formula & method & Pockels coefficient [pm/V] \\
\hline
KH2PO4 (at 546 nm, tetragonal, r41, unclamped) & experiment & 8.77 \\
BaTiO3 (tetragonal, effective rc, unclamped) & experiment & 108 \\
LiNbO3 (at 633 nm, largest component) & experiment & 32.6 \\
SiO2 (quartz, r41, unclamped (low frequency), 298 K) & experiment & 0.2 \\
KH2PO4 (at 630 nm, r63) & experiment & 10.3 \\
GaAs (F-43m, at 1320 nm, zincblende, r41) & experiment & 1.54 \\
KNbO3 (at 632.8 nm, r113, clamped) & experiment & 20.1 \\
NH4IO3 (III, orthorhombic, r61) & experiment & 1 \\
KNbO3 (at 632.8 nm, r42, unclamped, 298 K) & experiment & 450 \\
Sr0.75Ba0.25Nb2O6 (at 633 nm, 4mm, r33, unclamped) & experiment & 1300 \\
LiTaO3 (at 633 nm, r42, clamped) & experiment & 20 \\
LiTaO3 (at 633 nm, r13, clamped (high frequency)) & experiment & 7 \\
CdS (at 633 nm, r33, clamped, hexagonal 6mm) & experiment & 2.4 \\
LiTaO3 (at 633 nm, r33, unclamped) & experiment & 30.5 \\
SiO2 (quartz, r41, clamped) & experiment & 0.1 \\
ZnO (P63mc, zincite, r33) & experiment & 2.6 \\
NH4H2PO4 (r41, magnitude only) & experiment & 24.5 \\
Ba2NaNb5O15 (point group mm2, r23, clamped) & experiment & 8 \\
KTiOAsO4 (at 633 nm, r23) & experiment & 15.4 \\
KNbO3 (at 633 nm, r13, unclamped, ferroelectric mm2 phase) & experiment & 28 \\
ZnGeP2 (I-42d, at 3390 nm, r41, unclamped or clamped, 298 K) & experiment & 1.6 \\
ZnO (at 3390 nm, r13, clamped) & experiment & 0.96 \\
CdS (P63mc, at 1150 nm, wurtzite, r33, unclamped) & experiment & 3.2 \\
LiNbO3 (at 633 nm, r222 (r22), unclamped, absolute value, congruent doped with 0.5 mol% In, 298 K) & experiment & 4.6 \\
GaAs (effective coefficient) & experiment & 1.43 \\
ZnTe (at 590 nm, cubic (-43m), r41, unclamped) & experiment & 4.45 \\
CdS (at 1150 nm, hexagonal 6mm, r13) & experiment & 3.1 \\
GaP (cubic, point group -43m, r41, 298 K) & experiment & 0.97 \\
KH2PO4 (at 632.8 nm, r63, unclamped, 295 K) & experiment & -9.9 \\
InP (at 1060 nm, r41 = r52 = r63) & experiment & 1.45 \\
KNbO3 (at 632.8 nm, mm2, r33, clamped) & experiment & 35 \\
LiIO3 (at 630 nm, point group 6, r33, clamped) & experiment & 6.4 \\